Measured properties

composition	refractive index (experimental)
CaSO4 (Cmcm, at 589 nm, anhydrite, natural mineral, middle principal value)	1.576
CaCO3 (R-3c, at 656.3 nm, calcite, in the basal plane, 291 K)	1.6544
Na2SO4 (at 589 nm, orthorhombic, single listed value)	1.477
BaF2 (at 4300 nm)	1.45
NaLi1.5Al7.5(BO3)3Si6O18(OH)4 (R3m, at 589 nm, elbaite, along c)	1.625
CaMg0.91Fe0.09Si2O6 (C2/c, at 589 nm, diopside, minor Al2O3, Fe2O3 and excess MgSiO3/FeSiO3 neglected in composition; averaged over similar samples, least principal value)	1.671
Ca2Cu(UO2)(CO3)4(H2O)6 (P21, at 589 nm, voglite, middle principal value)	1.547
Ca3SiO5 (at 589 nm, hexagonal, along c)	1.716
BeO (film, at 589 nm)	1.6
NiF2 (at 589 nm, in the basal plane)	1.53
Ag3AsS3 (proustite, mid-infrared)	2.6
GaP (zincblende, 300 K)	3.36
Te (at 10600 nm, interpolated between measured wavelengths, along c)	6.243
ZrO2 (P21/c, at 550 nm, baddeleyite, mean refractive index)	2.17
SnO2 (P42/mnm, cassiterite, green light, artificial violet crystal, along c)	2.1045
ZnS (at 12000 nm, Cleartran grade, 298 K)	2.17